In the laboratory, (NH4)2(H3O)0.17Pt(CN)4Cl0.42(H2O)2.83 (P4mm, shorter of two intrachain distances, for Pt-Pt, 298 K) shows a bond length of 2.9 Å.

In the laboratory, Nd0.8Sr0.2Mn0.8Co0.2O3 (Pnma, powder, orthorhombic perovskite, mean B-O, mixed Mn/Co site, sol-gel sample, for Mn-O) shows a bond length of 2 Å.

According to lab measurements, MnZnSb (P4/nmm, ZrSiSe type, refined occupancies Mn 0.889, Zn 0.942, for Mn-Sb) has a bond length of 2.7 Å.

According to lab measurements, AgSbS2 (mean of three short Sb-S bonds; three longer at 3.26 A, for Sb-S) has a bond length of 2.5 Å.

According to lab measurements, BiOCl (P4/nmm, PbFCl type, for Bi-O) has a bond length of 2.3 Å.

In the laboratory, Sn (I41/amd, β, four nearest, two more at 318 pm, for Sn-Sn) shows a bond length of 3 Å.

In the laboratory, Zn (P63/mmc, hcp, for Zn-Zn, 298 K) shows a bond length of 2.7 Å.

In the laboratory, Tl (for Tl-Tl) shows a bond length of 3.4 Å.

According to lab measurements, YAl3(BO3)4 (R32, huntite type, for Y-O) has a bond length of 2.3 Å.

According to lab measurements, Pt(NH3)2(NO3)2 (cis isomer, ammine nitrogen, for Pt-N) has a bond length of 2 Å.

According to lab measurements, Ca4(SiO3OH)2F2(H2O)2 (bultfonteinite, average over silicate tetrahedra, for Si-O) has a bond length of 1.6 Å.

According to lab measurements, Mg (P63/mmc, hcp, stated as at the melting point, for Mg-Mg) has a bond length of 3.2 Å.

According to lab measurements, In2MgTe4 (I-42m, β-Cu2HgI4 type, mixed In/Mg 4(d) site, for In-Te) has a bond length of 2.8 Å.

In the laboratory, Ba2Zn2Fe12O22 (R-3m, Y-type hexaferrite, octahedral Fe(1) site, 3a, for Fe-O) shows a bond length of 2 Å.

In the laboratory, Fe3(PO4)2(H2O)4 (ludlamite, water H2O(5), first H, for O-H, 4.2 K) shows a bond length of 1 Å.

According to lab measurements, Mn2B (I4/mcm, CuAl2 type, for Mn-Mn) has a bond length of 2.4 Å.